Reported measurements

When Co (at 1240 nm, in the basal plane) is measured, the refractive index is 4.83. When BaCl2(H2O)2 (at 589 nm, monoclinic, greatest principal value, 298 K) is measured, the refractive index is 1.658.